Values from experiment

Experiments find that Na10SnP2S12 (for Na) has an activation energy of ionic conduction of 356 meV.